## Mn3Al2Si3O12 (spessartite, garnet, 95 mol% spessartite, 298 K)
Measured results
elastic constant C12: 113.5 GPa